Measured properties

| formula | Néel temperature [K], measured |
|---|---|
| V2O3 (coincides with metal-to-insulator transition, pure, 1 atm) | 170 |
| Sm (hexagonal sites) | 106 |
| RbMnCl3 (hexagonal) | 94.6 |
| Fe0.899Cd0.101Cl2 | 20.1 |
| ErMnO3 (hexagonal, Mn spin order, zero field) | 80 |
| Cr0.993Mn0.007 | 448 |
| DyNiSn (Pnma, TiNiSi type) | 8.2 |
| HoBa2Cu3O7 (orthorhombic 1-2-3, rare-earth sublattice ordering) | 0.17 |